What is the bandgap of LiSrAlF6? It is about 10.4 eV.

The conduction band of LiAlB14 lies 1.82 eV above its valence band.

Cu9Al4 is metallic, so its bandgap is 0 eV.

PrTi2Al20 is a metal, with no bandgap.

The bandgap of Mn2Al3 is 0 eV, as it is metallic.

BeAl2O4 is an insulator with a bandgap of 9.0 eV.